## Ca5Mg4(VO4)6 (powder, garnet, diffuse reflectance)
Measured results
optical gap: 2.6 eV

## Mg0.05Zn0.95O (film, 4.4e+19 carriers per cm³, onset of eps2, n-type, Ga-doped, 3 at.% Ga in target, target composition, spectroscopic ellipsometry, 298 K)
Measured results
optical gap: 3.6 eV

## Si (amorphous, film, approximate, hydrogenated a-Si:H)
Measured results
optical gap: 1.7 eV

## Bi12GeO20 (absorption edge, approximate)
Measured results
optical gap: 3.0 eV